Measured properties

composition	hardness (measured) [kgf/mm²]
C (diamond)	8000